Experimental results

Experiment gives NiOOH (γ, 2p3/2, for Ni) a core-level binding energy of 855.7 eV.
Experiments find that YbVO4 (4f, ionization energy from vacuum level, lower-energy peak, for Yb) has a core-level binding energy of 14.3 eV.
Experiments find that Fe (2p3/2, ion etched, for Fe) has a core-level binding energy of 706.9 eV.
Experiments find that CuFeS2 (chalcopyrite, S 2p, bulk sulfide component, acid-leached slab surface, for S) has a core-level binding energy of 161.1 eV.
Experiments find that Ir (4d3/2, for Ir) has a core-level binding energy of 311.5 eV.
Experiments find that Sm (5p, doublet not resolved, for Sm) has a core-level binding energy of 21.3 eV.
Experiments find that Mn (L1 (2s), relative to Fermi level, for Mn) has a core-level binding energy of 766.2 eV.
Experiments find that Pt (Pt 4f7/2, for Pt) has a core-level binding energy of 71.3 eV.